Measured properties

| compound | transverse speed of sound [km/s], experimental |
|---|---|
| ZnS (cubic, along [100], 300 K) | 3.31 |